{"formula": "Mn3Ga (P63/mmc, D0_19, for Mn)", "source": "experimental", "ordered moment [μB]": 2.4}
{"formula": "URu2Si2 (for U, along c)", "source": "experimental", "ordered moment [μB]": 0.04}
{"formula": "DyCrO4 (I41/a, powder, scheelite, for Cr, in the basal plane, 1.2 K)", "source": "experimental", "ordered moment [μB]": 0.99}
{"formula": "BaNiF4 (approximate, moments along b, for Ni)", "source": "experimental", "ordered moment [μB]": 2}